Measured properties

AlN | measured | longitudinal speed of sound 10800 m/s
SnSe (Pnma, along b, 300 K) | measured | longitudinal speed of sound 2730 m/s
LiTaO3 (along c) | measured | longitudinal speed of sound 6180 m/s
Zn (293 K) | measured | longitudinal speed of sound 3890 m/s
Zn4Si2O7(OH)2(H2O) (hemimorphite, near b-c plane; along = direction cosines, along [0.012,-0.865,0.501], 298 K) | measured | longitudinal speed of sound 5920 m/s
TiO2 (P42/mnm, rutile, average value) | measured | longitudinal speed of sound 9400 m/s
Fe3C (Pnma, cementite, orthorhombic, 300 K) | measured | longitudinal speed of sound 6103 m/s
Zn4Si2O7(OH)2(H2O) (hemimorphite, near a-b plane; along = direction cosines, along [-0.22,-0.975,0.024], 298 K) | measured | longitudinal speed of sound 6466 m/s
Ge (amorphous, film, electron-beam evaporated in UHV) | measured | longitudinal speed of sound 4000 m/s
Al (298 K) | measured | longitudinal speed of sound 6400 m/s